Measured properties

composition & method & Debye temperature [K] \\
\hline
TiC & experiment & 923 \\
NH3 (solid, from low-temperature heat capacity, calorimetric) & experiment & 210 \\
Si (limit as T approaches 0 K) & experiment & 640 \\
TiH1.99 (fct, calorimetric) & experiment & 238.4 \\